Cs2CdSn3Se8 is a semiconductor. Its energy gap is 2.16 eV. Cadmium diarsenide exhibits an energy gap of around 1.0 eV.